How wide is the band gap in MgEr₂S₄? It's approximately 2.38 eV. The conduction band of magnesium wolframate lies 4.06 eV above its valence band.